| composition | Debye temperature [K], lab-measured |
|---|---|
| Y (hex, low-temperature value) | 256 |